In2O3 (cubic, 298 K) by measurement -> standard entropy 107.9 J/(mol K)
Th3N4 (298 K) by measurement -> standard entropy 178.7 J/(mol K)
CuSO4(H2O) (298.15 K) by measurement -> standard entropy 145.3 J/(mol K)
CaMgSiO4 (monticellite, 298 K) by measurement -> standard entropy 109.6 J/(mol K)
ZrCl4 by measurement -> standard entropy 181 J/(mol K)
MgCO3 (R-3c, magnesite, 298.15 K) by measurement -> standard entropy 65.7 J/(mol K)
AlB12 (298.15 K) by measurement -> standard entropy 118.83 J/(mol K)
Pb2O(CO3) by measurement -> standard entropy 204.18 J/(mol K)